Values from experiment

In the laboratory, Xe (Fm-3m, fcc, adiabatic, low temperature) shows an elastic constant C12 of 2.9 GPa.

According to lab measurements, SrTiO3 (293 K) has an elastic constant C12 of 102.5 GPa.

According to lab measurements, CaMgSi2O6 (diopside, 298 K) has an elastic constant C12 of 77 GPa.

In the laboratory, W (bcc) shows an elastic constant C12 of 198 GPa.

In the laboratory, Ir shows an elastic constant C12 of 249 GPa.

According to lab measurements, BaF2 (300 K) has an elastic constant C12 of 40 GPa.

In the laboratory, Ag3AsS3 (proustite, 298 K) shows an elastic constant C12 of 31.7 GPa.

According to lab measurements, Ni (rounded values) has an elastic constant C12 of 150 GPa.

In the laboratory, AgMg (beta', 300 K) shows an elastic constant C12 of 56.35 GPa.

According to lab measurements, Ni has an elastic constant C12 of 157 GPa.

According to lab measurements, KH2PO4 (tetragonal) has an elastic constant C12 of -5 GPa.

In the laboratory, Al4SiO8 (mullite, 298 K) shows an elastic constant C12 of 112.9 GPa.